{"formula": "CdSe0.85Te0.15 (P63mc, wurtzite, CdSe-like mode, average of A1 and E1, 300 K)", "source": "measured", "zone-centre LO phonon [cm⁻¹]": 211}
{"formula": "GaSb", "source": "measured", "zone-centre LO phonon [cm⁻¹]": 243}
{"formula": "GaN (hexagonal, A1, along c, 298 K)", "source": "measured", "zone-centre LO phonon [cm⁻¹]": 744}
{"formula": "NH4Br (solid)", "source": "measured", "zone-centre LO phonon [cm⁻¹]": 224}
{"formula": "GaSb (F-43m, zincblende)", "source": "measured", "zone-centre LO phonon [cm⁻¹]": 243}
{"formula": "InAs (F-43m, zincblende)", "source": "measured", "zone-centre LO phonon [cm⁻¹]": 241}
{"formula": "AgCl (Fm-3m, NaCl type)", "source": "measured", "zone-centre LO phonon [cm⁻¹]": 196}
{"formula": "GaAs (film, sputtered film on GaAs (001), 298 K)", "source": "measured", "zone-centre LO phonon [cm⁻¹]": 291}
{"formula": "AlN (P63mc, wurtzite)", "source": "measured", "zone-centre LO phonon [cm⁻¹]": 906}
{"formula": "GaP0.977N0.023 (film, GaP-like mode, tensile strained layer on GaP, 298 K)", "source": "measured", "zone-centre LO phonon [cm⁻¹]": 401}
{"formula": "InAs (ZnS structure, 4 K)", "source": "measured", "zone-centre LO phonon [cm⁻¹]": 243}
{"formula": "KI (Fm-3m, rock salt)", "source": "measured", "zone-centre LO phonon [cm⁻¹]": 141}
{"formula": "CuBr (F-43m, zinc blende, 190 K)", "source": "measured", "zone-centre LO phonon [cm⁻¹]": 169}
{"formula": "NaCl", "source": "measured", "zone-centre LO phonon [cm⁻¹]": 264}
{"formula": "LiF (Fm-3m, NaCl type)", "source": "measured", "zone-centre LO phonon [cm⁻¹]": 685}
{"formula": "CaF2", "source": "measured", "zone-centre LO phonon [cm⁻¹]": 468}